Laboratory data

In the laboratory, Pd8As3 (at 650 nm, stillwaterite, R2, polished section) shows a reflectance of 55 %. In the laboratory, Ge (at 1060 nm, typical value, 298 K) shows a reflectance of 38 %.